Values from experiment

Researchers measured LiF and found that its elastic constant C11 is 113.7 GPa.